Reported measurements

Measurements on Mo0.8Nb0.2 (chemical interdiffusion, for Mo, 1673 to 2648 K) yield a diffusion prefactor D0 of 0.052 cm²/s.
By experiment, one obtains for Th (polycrystal, β, for W, 1683 to 1818 K) a diffusion prefactor D0 of 0.103 cm²/s.
Measurements on In (for In) yield a diffusion prefactor D0 of 3 cm²/s.
Measurements on SiO2 (quartz, H-D exchange in OH-containing crystals, above 700 C, for H) yield a diffusion prefactor D0 of 5 cm²/s.
By experiment, one obtains for SiO2 (amorphous, Type I vitreous silica, for Na, 443 to 523 K) a diffusion prefactor D0 of 2.1 cm²/s.
Measurements on Fe (Fm-3m, polycrystal, γ, for V, 1393 to 1653 K) yield a diffusion prefactor D0 of 0.28 cm²/s.
By experiment, one obtains for PbSe (1e+18 carriers per cm³, for Sn) a diffusion prefactor D0 of 1.2e-06 cm²/s.
By experiment, one obtains for PbTe (for Pb, 523 to 773 K) a diffusion prefactor D0 of 2.9e-05 cm²/s.
By experiment, one obtains for Cu0.818Ni0.182 (polycrystal, for Zn, 1068 to 1278 K) a diffusion prefactor D0 of 0.89 cm²/s.
Measurements on CdS (self-diffusion, S-rich, at S2 pressure 1 atm, scales as square root of pressure, for S) yield a diffusion prefactor D0 of 0.0111 cm²/s.
Measurements on Ni (fcc, for Ni) yield a diffusion prefactor D0 of 0.92 cm²/s.
Measurements on Ag0.5152Mg0.4848 (polycrystal, for Ag, 773 to 973 K) yield a diffusion prefactor D0 of 0.37 cm²/s.